Measured properties

By experiment, one obtains for Ni10P3Sn5 (T3, triclinic Ni10P3Sn5 type) a unit cell of b = 8.466 Å.